When KCl (Fm-3m, at 10018.4 nm, rock-salt, 288 K) is measured, the refractive index is 1.5. Researchers measured CdTe (F-43m, zincblende) and found that its refractive index is 2.7. Researchers measured Na2HPO4(H2O)7 (at 535 nm, middle principal value) and found that its refractive index is 1.4. When BP (F-43m, at 454.5 nm, zincblende, 298 K) is measured, the refractive index is 3.3.